{"formula": "Mn0.88Pd1.12 (P4/mmm, CuAuI type)", "source": "lab-measured", "Néel temperature [°C]": 560}
{"formula": "MnCO3 (rhodochrosite)", "source": "lab-measured", "Néel temperature [°C]": -243}
{"formula": "FeO (rock salt)", "source": "lab-measured", "Néel temperature [°C]": -75}
{"formula": "FeOOH (akaganeite (β))", "source": "lab-measured", "Néel temperature [°C]": 26}